Values from experiment

By experiment, one obtains for TaC (1400 K) a work function of 3.8 eV.

By experiment, one obtains for TiO2 ((100) face, polished and annealed, (1x3) reconstruction) a work function of 5.7 eV.

Measurements on Cs (Im-3m, (110) face, bcc) yield a work function of 2.2 eV.

By experiment, one obtains for Mo2B5 (extrapolated to 0 K from linear high-temperature dependence) a work function of 3.7 eV.

Measurements on Pd (polycrystal, Richardson plot value, fitted with A) yield a work function of 4.9 eV.

By experiment, one obtains for Pb a work function of 4.2 eV.

Measurements on Al ((110) face) yield a work function of 4.2 eV.

Measurements on TbB6 (Richardson constant 120 A/cm2K2) yield a work function of 3.3 eV.

By experiment, one obtains for Cu ((111) face, fcc) a work function of 5 eV.

Measurements on CeB6 (Richardson constant 3.6) yield a work function of 2.6 eV.

Measurements on EuSe (Fm-3m) yield a work function of 3.9 eV.

By experiment, one obtains for Zn (film, film on glass) a work function of 4.1 eV.

Measurements on Pd (average of literature values) yield a work function of 5 eV.

Measurements on Ba (polycrystal) yield a work function of 2.5 eV.

By experiment, one obtains for Ge (clean surface) a work function of 4.8 eV.

By experiment, one obtains for LaB6 (ceramic, Richardson work function, sintered, 50% dense, emission constant 29 A/cm2/K2, 1100 to 1300 K) a work function of 2.7 eV.

Measurements on Mg yield a work function of 3.6 eV.

Measurements on PbS yield a work function of 4.8 eV.

Measurements on Nb (approximate) yield a work function of 4 eV.

By experiment, one obtains for Hf (apparent Richardson value, uncorrected for temperature dependence) a work function of 3.5 eV.

By experiment, one obtains for Ca a work function of 2.7 eV.

Measurements on LaB6 ((100) face, effective work function, zero-field, activated above 1800 K, 1600 K) yield a work function of 2.7 eV.

Measurements on Cs (approximate, surface-state dependent) yield a work function of 1.9 eV.

Measurements on LaB6 ((111) face, effective work function, 1600 K) yield a work function of 3 eV.